compound & method & unit cell \\
\hline
Th8Al4H8 (I4/mcm, 298 K) & experiment & a = 7.71 Å, c = 6.226 Å \\
Al(OH)3 (nordstrandite) & experiment & a = 5.082 Å, b = 5.127 Å, c = 4.98 Å \\
HgNH2Cl (powder) & experiment & a = 5.167 Å, b = 4.357 Å, c = 6.69 Å \\
Pb5(PO4)3Br (P63/m, powder, apatite) & experiment & a = 10.07 Å, c = 7.37 Å \\
HfV2H4.53 (Fd-3m, powder, C15 (MgCu2 type)) & experiment & a = 7.83 Å \\
(NH4)2MoCl5(H2O) & experiment & a = 13.86 Å, b = 9.944 Å, c = 7.133 Å \\
KCrF3 (tetragonal distorted perovskite) & experiment & a = 4.274 Å \\
Fe5(PO4)4(OH)2(H2O)2 (giniite) & experiment & a = 10.365 Å, b = 26.582 Å, c = 5.162 Å \\
HfF4 (monoclinic) & experiment & a = 9.47 Å, b = 9.84 Å, c = 7.62 Å \\
HgBa2Ca5Cu6O14 (P4/mmm, Hg-1256, tetragonal) & experiment & a = 3.852 Å, c = 25.26 Å \\
FeOOH (β, akaganéite) & experiment & a = 10.546 Å, b = 3.031 Å, c = 10.483 Å \\
UO3(H2O)2 (schoepite) & experiment & a = 14.23 Å, b = 16.72 Å, c = 14.62 Å \\
La2O2SO4 (powder, monoclinic) & experiment & a = 14.344 Å, b = 4.286 Å, c = 8.397 Å \\
Na2Al2B2O7 (P-31c, powder, trigonal) & experiment & a = 4.811 Å, c = 15.278 Å \\
Tl2Ba2Ca2Cu3O10 (I4/mmm, powder) & experiment & a = 3.849 Å, c = 35.662 Å \\
EuGd2S4 (I-43d, Th3P4 type) & experiment & a = 8.5 Å \\